MgF2 (2p3/2, for Mg) was studied experimentally, and its core-level binding energy equals 50.7 eV.